{"formula": "ZnS (298 K)", "source": "measured", "linear thermal expansion coefficient [10⁻⁶/K]": 7.3}
{"formula": "InSb (F-43m, zincblende, 300 K)", "source": "measured", "linear thermal expansion coefficient [10⁻⁶/K]": 6}
{"formula": "B4C", "source": "measured", "linear thermal expansion coefficient [10⁻⁶/K]": 6}
{"formula": "Be (hcp, 293 to 313 K)", "source": "measured", "linear thermal expansion coefficient [10⁻⁶/K]": 12}
{"formula": "Ti (P63/mmc, hcp)", "source": "measured", "linear thermal expansion coefficient [10⁻⁶/K]": 8.46}
{"formula": "Lu (along a, 77.2 K)", "source": "measured", "linear thermal expansion coefficient [10⁻⁶/K]": 6.03}
{"formula": "W2B5 (1300 to 2300 K)", "source": "measured", "linear thermal expansion coefficient [10⁻⁶/K]": 8.8}
{"formula": "MgTi2O5 (pseudobrookite, Cmcm setting, along b, 293 to 793 K)", "source": "measured", "linear thermal expansion coefficient [10⁻⁶/K]": 8.1}